| Compound | E_g (eV) |
|---|---|
| KTa0.5Nb0.5O3 | 3.6 |
| Bi₂O₂(OH)(NO₃) | 3.24 |